Pb (Fm-3m, fcc, adiabatic, approximate, 298 K) was studied experimentally, and its elastic constant C11 equals 48 GPa. KCl (Fm-3m, NaCl type, 298 K) was studied experimentally, and its elastic constant C11 equals 41 GPa. NaF (cubic, 298 K) was studied experimentally, and its elastic constant C11 equals 97 GPa. As measured, Na (195 K) is found to have an elastic constant C11 of 7.7 GPa. As measured, SiC (P63mc, 6H, 70 to 300 K) is found to have an elastic constant C11 of 500 GPa. As measured, Se (amorphous, 298 K) is found to have an elastic constant C11 of 14 GPa. As measured, YbP (Fm-3m, NaCl structure) is found to have an elastic constant C11 of 270 GPa. Pr was studied experimentally, and its elastic constant C11 equals 49 GPa.